{"formula": "Fe6Ti6Sb2O23 (derbylite)", "source": "measured", "density [g/cm³]": 4.53}
{"formula": "PbSe (Fm-3m, clausthalite, calculated from X-ray cell)", "source": "measured", "density [g/cm³]": 8.275}
{"formula": "YNbO4", "source": "measured", "density [g/cm³]": 5.52}
{"formula": "Ba2PI (R-3m, anti-α-NaFeO2 type)", "source": "measured", "density [g/cm³]": 4.48}
{"formula": "Ca(UO2)2(PO4)2(H2O)10 (autunite, specific gravity)", "source": "measured", "density [g/cm³]": 3.1}
{"formula": "Sn", "source": "measured", "density [g/cm³]": 7.27}
{"formula": "CrB (tetragonal)", "source": "measured", "density [g/cm³]": 6.14}
{"formula": "Cu2S (α, orthorhombic)", "source": "measured", "density [g/cm³]": 5.8}
{"formula": "Pr2O3 (cubic, theoretical density)", "source": "measured", "density [g/cm³]": 6.32}
{"formula": "Sm2Te3 (orthorhombic)", "source": "measured", "density [g/cm³]": 7.31}
{"formula": "PuC (theoretical full density)", "source": "measured", "density [g/cm³]": 13.6}
{"formula": "Ba3MgNb2O9 (ceramic, hexagonal perovskite)", "source": "measured", "density [g/cm³]": 6.211}